Laboratory data

Measurements on U (α, along b, 298 to 573 K) yield a linear thermal expansion coefficient of -3.5 10⁻⁶/K.
By experiment, one obtains for NbC (293 to 1273 K) a linear thermal expansion coefficient of 6.88 10⁻⁶/K.
By experiment, one obtains for LiCaAlF6 (P-31c, lightly Cr-doped, along c) a linear thermal expansion coefficient of 3.6 10⁻⁶/K.
By experiment, one obtains for MnCo2O4 (spinel, 1073 K) a linear thermal expansion coefficient of 9.7 10⁻⁶/K.
Measurements on Al6Si2O13 (ceramic, mullite) yield a linear thermal expansion coefficient of 3.8 10⁻⁶/K.
Measurements on ZrO2 (ceramic, 298 K) yield a linear thermal expansion coefficient of 11 10⁻⁶/K.
By experiment, one obtains for NaCl (halite, 298 K) a linear thermal expansion coefficient of 39.6 10⁻⁶/K.
By experiment, one obtains for SiO2 (amorphous, mean over range, 273 to 373 K) a linear thermal expansion coefficient of 0.55 10⁻⁶/K.